Values from experiment

composition, source, Schottky barrier for electrons [eV]
"ZnO (nanorods 300-450 nm diameter, n-type, ideality factor 4.3, with Au, 298 K)", measured, 0.62
"GaSb (n-type, highest reported value, with Bi, 300 K)", measured, 0.2
"ZnSe (with Mg, 300 K)", measured, 0.7
"Si (n-type, with NiSi)", measured, 0.7
"GaAs ((100) face, n-type, as-deposited at 350 C, with Sc0.32Er0.68As)", measured, 0.85
"Si (n-type, with Ni)", measured, 0.6
"Si ((100) face, ideality factor 1.01, with Pt)", measured, 0.91
"Si (n-type; average where reported values spread, with Cr, 300 K)", measured, 0.6
"Si (lightly doped n-type, with Zr)", measured, 0.51
"GaN (chemically cleaned, air-exposed surface, with Al)", measured, 0.8
"GaAs (1.2 ML Ga interlayer between Sb and n-GaAs, annealed at 200 C, with Sb)", measured, 0.97
"PbO (n-type, highest reported value, with Ni, 300 K)", measured, 0.96
"Si (n-type, two-step furnace anneal, ideality factor 1.03, with PtSi)", measured, 0.878
"Se (amorphous, with Cu)", measured, 1
"Si ((111) face, n-type, with Ti)", measured, 0.48
Si (with Au), measured, 0.79